Fe3(PO4)2(H2O)8 (C2/m, vivianite, non-collinear) by measurement -> magnetic order antiferromagnetic
AmAs by measurement -> magnetic order antiferromagnetic
La0.8Na0.2MnO3 (polycrystal, rhombohedral) by measurement -> magnetic order ferromagnetic
Bi0.9Pb0.1Fe0.9Ti0.1O3 (G-type) by measurement -> magnetic order antiferromagnetic
Fe1.14Te by measurement -> magnetic order antiferromagnetic
Ho (P63/mmc, hcp, conical spin structure, below 20 K) by measurement -> magnetic order ferromagnetic
Cr (slightly incommensurate spin density wave) by measurement -> magnetic order antiferromagnetic
CuCr2S4 (Fd-3m, spinel) by measurement -> magnetic order ferromagnetic